Measured properties

| compound | bulk modulus [GPa], experimental |
|---|---|
| BN (h-BN) | 36.7 |
| Si (Fd-3m, diamond) | 97.8 |
| LaS (fcc) | 83 |
| RbVO3 (isothermal, linear P-V fit) | 42.9 |
| SiO2 (amorphous, fused silica) | 37.3 |
| Sr3GaSb3 | 39.4 |
| H2 (solid, measurement temperature between 1 and 300 K) | 0.2 |
| Ti (isothermal) | 109.4 |
| Al2O3 (R-3c, α-Al2O3, isothermal, Hill average of single-crystal constants, 298 K) | 249.66 |
| C (diamond, 298 K) | 417 |
| UO2 (Fm-3m, ceramic, fluorite, corrected to full density, 300 K) | 204 |
| Cs (isothermal) | 1.71 |
| H2O (ice) | 8.5 |
| Fe3C (Pnma, powder, cementite, ferromagnetic, 300 K) | 192 |
| W | 304 |
| CaF2 (from single-crystal elastic constants, 194.5 K) | 86.5 |